Reported measurements

Experiment gives Pd0.511Ag0.336Au0.123Pt0.031 a resistivity of 38 μΩ cm.

Experiment gives TiC (100% dense, 298 K) a resistivity of 68.2 μΩ cm.

Experiments find that Ti (P63/mmc, alpha, hcp, commercially pure) has a resistivity of 56 μΩ cm.

Experiments find that Ti (hexagonal) has a resistivity of 41.7 μΩ cm.

Experiment gives Ga (orthorhombic, along c, 273 K) a resistivity of 50.5 μΩ cm.

Experiment gives Rh (electrical conductivity, 273 K) a resistivity of 4.55 μΩ cm.

Experiments find that ZrSi (Pnma, B27) has a resistivity of 49.4 μΩ cm.

Experiments find that SN (polythiazyl (SN)x, along b, 300 K) has a resistivity of 500 μΩ cm.

Experiments find that Al (film, thin-film electrode) has a resistivity of 3.1 μΩ cm.

Experiments find that Ce (electrical conductivity, 298 K) has a resistivity of 76.9 μΩ cm.

Experiments find that TiSi2 (293 K) has a resistivity of 16.9 μΩ cm.

Experiment gives Al (film, sputtered and electroplated conductor) a resistivity of 2.8 μΩ cm.

Experiment gives Zn (273 K) a resistivity of 5.37 μΩ cm.

Experiment gives NbC (Fm-3m, B1 (NaCl)) a resistivity of 20 μΩ cm.

Experiments find that Ag (annealed, >99.9% purity, 296 K) has a resistivity of 1.59 μΩ cm.

Experiment gives Rb (solid at melting point, 312.64 K) a resistivity of 14.21 μΩ cm.

Experiments find that Sb (trigonal, in the basal plane, 298 K) has a resistivity of 42.6 μΩ cm.

Experiment gives Ag0.899Pd0.101 (90 wt% Ag, 100 K) a resistivity of 4.72 μΩ cm.

Experiment gives Pu (monoclinic, 380 K) a resistivity of 141.4 μΩ cm.

Experiment gives Ir (residual resistivity subtracted, 140 K) a resistivity of 1.96 μΩ cm.

Experiment gives Ni (273 K) a resistivity of 6.05 μΩ cm.

Experiments find that Tl2Mo6Se6 (alpha-batch sample B, along c, 298 K) has a resistivity of 30 μΩ cm.

Experiments find that Pb (at 0.90 of melting temperature) has a resistivity of 40.1 μΩ cm.

Experiments find that Sn (body-centered tetragonal, 293 K) has a resistivity of 11.5 μΩ cm.